formula	density (lab-measured) [g/cm³]
CaSO4(H2O)2 (printed as relative density)	2.3
Mg1.9V3O8 (C2/m, observed)	3.4
Hg(NO3)2 (298 K)	4.3
CsMn4Cl9 (I41/a)	3.3
V1.54B50 (tetragonal, theoretical (X-ray) density)	2.6
Al6Si2O13 (mullite, approximate)	3.2
Co(IO3)2	5.1
Cu2CoGeSe4 (tetragonal)	5.5
HfB2	11
NH4Cl (solid, specific gravity 60/60 F, 289 K)	1.5
(NH4)3F(MoO(O2)F4) (Pbca, directly measured density)	2.1
RhI3 (monoclinic, 298 K)	6.4
HgI2 (β (yellow, orthorhombic))	6.1
GeTe	6.1
Co2Ta (P63/mmc, α, MgZn2 type, X-ray density)	13
MnP	5.8
HoAl3 (hexagonal)	5.4
SiS2 (orthorhombic)	2
Mg2SiO4 (α, 298 K)	3.2
SiO2 (amorphous, vitreous silica, Corning 7940, high hydroxyl synthetic silica)	2.2
Y3Al5O12 (298 K)	4.5
BaCl2	3.9
KAlSiO4	2.5
KAl(MoO4)2 (P-3m1, directly measured density)	3.4
Na5Al3F14 (P4/mnc, chiolite, calculated from lattice constants)	3
Mg1.14Si1.73H2.81O6 (phase D (phase F, phase G))	3.5
Mg12Si4O19(OH)2 (Phase B, calculated from crystal structure)	3.4
CdO	8.2
Na2SO4(H2O)10 (P21/c, mirabilite, from X-ray cell)	1.5
Sr(IO3)2 (triclinic)	5
EuSe (Fm-3m, cubic)	6.5
S (α)	2.1